## InGaMgO4 (R-3m, (1,1)-type)
Experimental results
unit cell: c = 25.65 Å